## HfSiO4 (amorphous, film, sputtered from silicate target without bias, composition approximate)
Measured results
static permittivity: 11.1

## C (polycrystal, diamond, CVD, high optical quality, at 35 GHz)
Measured results
static permittivity: 5.68

## GaN (hexagonal)
Measured results
static permittivity: 8.9

## Nb2O5 (film, approximate, oxide tunnel barrier on Nb)
Measured results
static permittivity: 30

## SiO2 (quartz, average over directions)
Measured results
static permittivity: 4.9

## (Sm0.5Li0.5TiO3)0.3(Sm0.5Na0.5TiO3)0.7 (ceramic, perovskite, at microwave frequency)
Measured results
static permittivity: 95

## C (Fd-3m, diamond, type IIa, at 1 kHz, 300 K)
Measured results
static permittivity: 5.66

## LaAlO3 (rhombohedral perovskite, 298 K)
Measured results
static permittivity: 23